Measured properties

Measurements on AlP (at 0 or 4 K, 4 K) yield a band gap of 2.5 eV.
Measurements on BaLi2Al2Si2N6 (P4/ncc, approximate) yield a band gap of 4.6 eV.
By experiment, one obtains for WO3 (indirect) a band gap of 2.5 eV.
By experiment, one obtains for WS2 (layered hexagonal, indirect, bulk) a band gap of 1.35 eV.
By experiment, one obtains for GaN (wurtzite, direct, T up to about 10 K, 10 K) a band gap of 3.5 eV.
Measurements on FeAs2 (298 K) yield a band gap of 0.22 eV.
Measurements on AlP (F-43m, zincblende, indirect, optical, 0 K) yield a band gap of 2.5 eV.
By experiment, one obtains for GaAs (direct, 298 K) a band gap of 1.43 eV.
Measurements on Si3N4 (amorphous, film, LPCVD at 700-800 C, 4-8 mol% H) yield a band gap of 5.0 eV.
By experiment, one obtains for LiYF4 (I41/a, scheelite) a band gap of 10.3 eV.
Measurements on EuO (Fm-3m, B1 (NaCl)) yield a band gap of 1.2 eV.
Measurements on Ag2S (α, approximate) yield a band gap of 1.0 eV.
By experiment, one obtains for In2Se3 a band gap of 1.2 eV.
Measurements on Si (thermal gap, 300 K) yield a band gap of 1.09 eV.
Measurements on FeSi2 (Cmce, beta, indirect, optical) yield a band gap of 0.76 eV.
By experiment, one obtains for GeBi2Te4 (0 K) a band gap of 0.2 eV.
Measurements on Ag0.5In1.5Te2.5 (indirect, 298 K) yield a band gap of 0.9 eV.
By experiment, one obtains for CsF (Fm-3m, NaCl type) a band gap of 10.0 eV.
By experiment, one obtains for InAs (thermal band gap, 300 K) a band gap of 0.36 eV.
By experiment, one obtains for SiC (P63mc, 4H, 77 K) a band gap of 3.29 eV.
Measurements on Si (Fd-3m, diamond, 77 K) yield a band gap of 1.17 eV.
Measurements on MgO (Fm-3m, NaCl type) yield a band gap of 7.3 eV.
By experiment, one obtains for CuGa5S4Se4 (film, spray-pyrolysed) a band gap of 1.6 eV.
By experiment, one obtains for TiO2 (monolayer, ALD film under about 0.5 nm thick on SiO2/Si, annealed at 150 C) a band gap of 3.37 eV.
Measurements on CdS (direct, 298 K) yield a band gap of 2.48 eV.
Measurements on ZnTe (F-43m, zinc blende, direct, 300 K) yield a band gap of 2.3 eV.
Measurements on CuCl (direct, approximate) yield a band gap of 3.5 eV.
Measurements on Hg5In2Te8 (298 K) yield a band gap of 0.7 eV.
By experiment, one obtains for Lu2SiO5 (Ce-doped scintillator) a band gap of 6.0 eV.
By experiment, one obtains for CdTe (direct, at liquid helium temperature, 4 K) a band gap of 1.61 eV.
By experiment, one obtains for ZnSb (298 K) a band gap of 0.5 eV.
By experiment, one obtains for Se (hexagonal, direct, 300 K) a band gap of 1.74 eV.